Values from experiment

compound & method & thermal conductivity [W/(m K)] \\
\hline
Al2O3 (ceramic, 99.9% pure, 673 K) & experiment & 13 \\
NaCo2O4 (ceramic, sintered at 950 C from Na-rich sol-gel powder with 2 wt% NaOH, 298 K) & experiment & 0.66 \\
Ga (orthorhombic, along a, 293 K) & experiment & 40.82 \\
Ir (298 K) & experiment & 147.9 \\
Au (1200 K) & experiment & 254.9 \\
Bi (smoothed by polynomial fit in temperature, 298 K) & experiment & 7.963 \\
SiC (673 K) & experiment & 71.2 \\
Sb (100 K) & experiment & 46 \\
BeO (ceramic, commercial substrate ceramic) & experiment & 240 \\
Ag (473 K) & experiment & 415 \\
KH2PO4 (tetragonal, along c, 300 K) & experiment & 1.22 \\
Cu0.706Zn0.294 (70 wt% Cu, 30 wt% Zn brass, 573 K) & experiment & 147 \\
Ca0.91Fe4Sb12 (filled skutterudite, average over 300-800 K, 300 to 800 K) & experiment & 4.3 \\
Al2O3 (ceramic, nominal 99.8% purity) & experiment & 30 \\
ZrO2 (1283 K) & experiment & 1.97 \\
Al2O3 (ceramic, corrected to zero porosity, 1473 K) & experiment & 5.52 \\